Measured properties

MnFe2O4 (Fd-3m, spinel, tetrahedral A site, for Fe, 298 K) was studied experimentally, and its hyperfine field equals 483 kOe.
YBa2Cu3O6.1 (polycrystal, tetragonal, dilute 57Co/57Fe probe on Cu(2) site, for Fe, 298 K) was studied experimentally, and its hyperfine field equals 300 kOe.
Fe2O3 (γ, second of two sites, for Fe, 298 K) was studied experimentally, and its hyperfine field equals 499 kOe.
FeGe2 (I4/mcm, CuAl2 type, for Fe) was studied experimentally, and its hyperfine field equals 148 kOe.
Ni3Mn (fcc, atomically disordered, for Mn, 0 K) was studied experimentally, and its hyperfine field equals 258.7 kOe.
As measured, Fe3B7O13Br (trigonal boracite, site C, for Fe, 4.2 K) is found to have a hyperfine field of 78.1 kOe.
Ni0.53Fe2.43O4 (spinel, Fe2+ sextet, site not settled, for Fe, 87 K) was studied experimentally, and its hyperfine field equals 500 kOe.
Fe0.926Ni0.067Co0.007 (kamacite, phase in Dronino meteorite, for Fe, 295 K) was studied experimentally, and its hyperfine field equals 339.6 kOe.
As measured, Yb2Fe14B (8j2 site, for Fe, 298 K) is found to have a hyperfine field of 305 kOe.
FeCO3 (for Fe) was studied experimentally, and its hyperfine field equals 184 kOe.
Fe (for Fe, 273 K) was studied experimentally, and its hyperfine field equals 330.5 kOe.
MnFe2O4 (spinel, A site, for Fe, 298 K) was studied experimentally, and its hyperfine field equals 483 kOe.
As measured, Y2Fe17 (P63/mmc, Th2Ni17 type, 18h-equivalent site, for Fe, 85 K) is found to have a hyperfine field of 279 kOe.
As measured, FeOOH (δ, higher of two site fields, probably tetrahedral and octahedral, for Fe, 80 K) is found to have a hyperfine field of 525 kOe.
CuFe2O4 (tetragonal spinel, B site, for Fe, 298 K) was studied experimentally, and its hyperfine field equals 538 kOe.
Fe2O3 (product of ferric oxalate decomposed at 300 C, for Fe, 298 K) was studied experimentally, and its hyperfine field equals 487 kOe.
Fe (polycrystal, annealed foil, 57Fe; field is negative in sign, for Fe, 298 K) was studied experimentally, and its hyperfine field equals 332.3 kOe.
As measured, Fe40Ni39SnB20 (amorphous, most probable field of distribution, for Fe, 77 K) is found to have a hyperfine field of 253 kOe.
As measured, MnGeO3 (R-3, ilmenite, Fe2+ dopant in host, for Fe, 4.2 K) is found to have a hyperfine field of 100 kOe.
As measured, Sm2Fe17N2.61 (powder, 9d site, for Fe, 85 K) is found to have a hyperfine field of 396 kOe.
CsFeF4 (α, for Fe, 4.2 K) was studied experimentally, and its hyperfine field equals 540 kOe.
As measured, KFeS2 (for Fe, 77 K) is found to have a hyperfine field of 221 kOe.
YBa2Cu3O6.1 (polycrystal, tetragonal, dilute 57Co/57Fe probe on Cu(2) site, for Fe, 77 K) was studied experimentally, and its hyperfine field equals 500 kOe.
Fe3O4 (Fe(II), for Fe, 85 K) was studied experimentally, and its hyperfine field equals 450 kOe.
As measured, Fe2O3 (hematite, natural hematite in thermally altered shale, for Fe, 298 K) is found to have a hyperfine field of 516 kOe.
As measured, Gd (field negative in sign, for Gd) is found to have a hyperfine field of 324 kOe.
Co (fcc, low temperature, zero applied field, for Co) was studied experimentally, and its hyperfine field equals 217.5 kOe.
As measured, Fe (131Xe impurity implanted at room temperature, unannealed, high-field site, for Xe) is found to have a hyperfine field of 1540 kOe.
Fe5C2 (powder, χ-carbide, site I, phase in used catalyst, for Fe, 295 K) was studied experimentally, and its hyperfine field equals 176 kOe.
Fe2MnSi (A,C site, first of two resolved fields, for Fe, 77 K) was studied experimentally, and its hyperfine field equals 70 kOe.
As measured, Fe3O4 (magnetite, B site Fe2+, second component, for Fe, 82 K) is found to have a hyperfine field of 374 kOe.
CoFe2O4 (Fd-3m, inverse spinel, octahedral (B) site, for Fe, 90 K) was studied experimentally, and its hyperfine field equals 540 kOe.